Another example is dibismuth tritelluride, with an energy gap of around 0.15 eV.

Take the energy gap of germanium(II) telluride (GeTe) to be 0.7 eV.